{"formula": "Sr2MnO3.5 (oxygen vacancies ordered, 300 K)", "source": "measured", "monoclinic angle β [°]": 113.25}